Experimental results

ZnO (film, hexagonal, undoped, spin-coated, annealed at 450 C, Tauc plot) | measured | optical gap 3.23 eV
SnO2 (P42/mnm, rutile, direct, E parallel c, alpha squared extrapolation, optical absorption, along c, 298 K) | measured | optical gap 3.77 eV